The accepted value for the bandgap of tin(IV) oxide is 3.6 eV. The accepted value for the bandgap of titanium oxybromide (TiOBr) is around 1.65 eV.